The band gap is 0 eV for Os₂Lu and 0 eV for LuB₂C₂.